CaBPO5 (trigonal) | experimental | unit cell a = 6.684 Å
CrS (monoclinic) | experimental | unit cell a = 3.826 Å, b = 5.913 Å, c = 6.089 Å
Li2SiO3 (tetragonal) | experimental | unit cell c = 5.92 Å
V4O9 (orthorhombic, Pmna, Z=4, 298 K) | experimental | unit cell a = 17.926 Å, b = 3.631 Å, c = 9.396 Å
La0.7Sr0.3MnO3 (film, pseudocubic, in-plane, 280 A film strained on (100) LaAlO3) | experimental | unit cell a = 3.832 Å
Ca3Si(OH)6(SO4)(CO3)(H2O)12 (P63, thaumasite) | experimental | unit cell a = 11.04 Å, c = 10.39 Å
Sm2(SO4)3(H2O)8 | experimental | unit cell c = 18.364 Å
ThCo3 (rhombohedral) | experimental | unit cell a = 5.03 Å, c = 24.54 Å
Rb6P6O18(Te(OH)6)3(H2O)4 | experimental | unit cell a = 11.222 Å, b = 8.077 Å, c = 11.731 Å
CuLa5S8 (I-43d, Th3P4 type) | experimental | unit cell a = 8.689 Å
GdFeB4 (YCrB4 type, 298 K) | experimental | unit cell b = 11.456 Å
Np2C3 (I-43d, Pu2C3 type) | experimental | unit cell a = 8.102 Å